Measured properties

SiO2 (amorphous, film, sputtered) by measurement -> density 2.2 g/cm³
KAgCO3 by measurement -> density 3.769 g/cm³
C (graphite, α, hexagonal, 293.2 K) by measurement -> density 2.25 g/cm³
Y2La2Ge3S12 (calculated from X-ray cell) by measurement -> density 4.1409 g/cm³
Fe (bcc, hot rolled, 298 K) by measurement -> density 7.87 g/cm³
SiSn2S4 (monoclinic, X-ray density) by measurement -> density 3.869 g/cm³
Nb (Im-3m, bcc, theoretical (X-ray) density, 298 K) by measurement -> density 8.57 g/cm³
SiO2 (alpha-quartz) by measurement -> density 2.65 g/cm³